## Ca3Al8((OH)3(PO4)4)2(H2O)15 (overite)
Experimental results
density: 2.5 g/cm³

## Na4Cd3Se5 (orthorhombic, calculated from lattice parameters, 110 K)
Experimental results
density: 4.6 g/cm³

## Sr (α, 300 K)
Experimental results
density: 2.6 g/cm³

## SiO2 (amorphous, fibre)
Experimental results
density: 2.2 g/cm³